Values from experiment

[measured] KO2 (α, tetragonal, for K-O): bond length = 2.71 Å
[measured] MoO3 (shorter of the listed distances for this pair, for Mo-O): bond length = 1.671 Å
[measured] Ag3AsS3 (proustite, shorter of two short Ag-S bonds, for Ag-S): bond length = 2.44 Å
[measured] BaBiO3 (C2/m, type 2 polymorph, monoclinic, average over six O around Bi1 site, for Bi-O, 298 K): bond length = 2.208 Å
[measured] CsNb6Cl12O2 (P21/c, shortest, within Nb6 cluster, for Nb-Nb): bond length = 2.804 Å
[measured] SnO2 (P42/mnm, rutile type, mean over MO6 octahedron, for Sn-O): bond length = 2.054 Å
[measured] BaO2 (2 nearest O of 10-coordinate Ba, for Ba-O): bond length = 2.68 Å
[measured] Ti4O7 (average over Ti(4)O6 octahedron, for Ti-O, 120 K): bond length = 1.996 Å
[measured] Pb2Ru2O6.5 (F-43m, powder, pyrochlore, Ru-O1, ordered vacancy model, for Ru-O): bond length = 1.954 Å
[measured] N2O5 (P63/mmc, within NO2+ ion, for N-O): bond length = 1.154 Å
[measured] Co5Ge2.2Nd6 (P-6m2, for Nd-Co): bond length = 2.939 Å
[measured] Ta6S (C2/c, shortest Ta-S distance, for Ta-S): bond length = 2.448 Å